Laboratory data

TiN (average value) | experimental | melting point 2950 °C
Ho2O3 (cubic) | experimental | melting point 2415 °C
Nd2O3 (freezing point) | experimental | melting point 2233 °C
ThC2 (Fm-3m, γ, cubic) | experimental | melting point 2450 °C
SF6 (sublimes at 1 atm) | experimental | melting point -50.2 °C
NaCl(H2O)2 (incongruent, to NaCl + solution) | experimental | melting point 0.15 °C
Li3Na3Al2F12 (cryolithionite) | experimental | melting point 710 °C
KAlSi3O8 (P-1, microcline, incongruent, forms leucite; complete at 1530 C) | experimental | melting point 1170 °C
Ne (solid, triple point, 43 kPa) | experimental | melting point -248.61 °C
SrBr0.6I1.4 (minimum of solid-solution melting curve) | experimental | melting point 470 °C
CaAl2Si2O8 | experimental | melting point 1552 °C
K0.4Na0.6I (solid solution at melting minimum) | experimental | melting point 586 °C
CsI | experimental | melting point 623 °C
SiO2 (crystalline SiO2) | experimental | melting point 1730 °C
(NaOH)2(H2O)7 | experimental | melting point 15 °C
MgBr2 (with decomposition) | experimental | melting point 711 °C
WC (hexagonal) | experimental | melting point 2850 °C
GaTaCl8 (incongruent) | experimental | melting point 78 °C
AgCl | experimental | melting point 450 °C
UAl3 | experimental | melting point 1320 °C
HgBr2 (orthorhombic) | experimental | melting point 241 °C
AlSb (zincblende) | experimental | melting point 1080 °C
Al2O3 (sapphire, listed as softening or melting point) | experimental | melting point 2040 °C
Si2H6 | experimental | melting point -132.6 °C